{"formula": "ZnSe (point group Td)", "source": "lab-measured", "exciton binding energy [meV]": 21}
{"formula": "TmSe0.45Te0.55 (Fm-3m, rocksalt, 4f-5d exciton)", "source": "lab-measured", "exciton binding energy [meV]": 60}
{"formula": "AlAs (F-43m, zincblende, exciton Rydberg)", "source": "lab-measured", "exciton binding energy [meV]": 20}
{"formula": "GaN (A exciton)", "source": "lab-measured", "exciton binding energy [meV]": 26}
{"formula": "AlN (P63mc, wurtzite)", "source": "lab-measured", "exciton binding energy [meV]": 55}
{"formula": "CdS (P63mc, wurtzite, A exciton)", "source": "lab-measured", "exciton binding energy [meV]": 28}
{"formula": "BN (P63/mmc, hexagonal, approximate)", "source": "lab-measured", "exciton binding energy [meV]": 150}
{"formula": "GaN (P63mc, wurtzite)", "source": "lab-measured", "exciton binding energy [meV]": 25}